[measured] Ga0.3In0.7Sb (polycrystal, 300 K): spin-orbit splitting of the valence band = 0.72 eV
[measured] AgGaSe2 (I-42d, chalcopyrite, from measured transition energies via quasicubic model, 300 K): spin-orbit splitting of the valence band = 0.35 eV
[measured] InAs (300 K): spin-orbit splitting of the valence band = 0.41 eV
[measured] KBr: spin-orbit splitting of the valence band = 0.47 eV
[measured] CdSnAs2 (I-42d, chalcopyrite, from observed transition splittings, crystal field separated): spin-orbit splitting of the valence band = 0.48 eV
[measured] InSb: spin-orbit splitting of the valence band = 0.81 eV
[measured] CdTe (cubic): spin-orbit splitting of the valence band = 0.93 eV
[measured] CdTe (F-43m, zincblende): spin-orbit splitting of the valence band = 1 eV
[measured] GaAs (21 K): spin-orbit splitting of the valence band = 0.35 eV
[measured] ZnS (F-43m, zincblende, 0 K): spin-orbit splitting of the valence band = 0.07 eV
[measured] GaAs: spin-orbit splitting of the valence band = 0.348 eV
[measured] AgGaS2 (I-42d, 77 K): spin-orbit splitting of the valence band = 0 eV
[measured] InAs (F-43m, zincblende): spin-orbit splitting of the valence band = 0.367 eV
[measured] CuGaSe2 (I-42d, chalcopyrite, from interband transitions, quasi-cubic model): spin-orbit splitting of the valence band = 0.23 eV
[measured] ZnO (P63mc, wurtzite, low temperature): spin-orbit splitting of the valence band = 0.0087 eV
[measured] KI: spin-orbit splitting of the valence band = 1.38 eV